indium(III) telluride
Band gap: 1.0 eV

Eu₃In₂P₄
Band gap: 0.5 eV

indium mononitride (InN)
Band gap: 0.7 eV

lithium thioindate (LiInS₂)
Band gap: 3.57 eV